Tc3Mo is a metal, with no band gap.

Molybdic anhydride (MoO3) possesses a band gap of 3.0 eV.

TlMo6Se8 is metallic, so its band gap is 0 eV.

The conduction band of sodium molybdate (Na2MoO4) lies 4.57 eV above its valence band.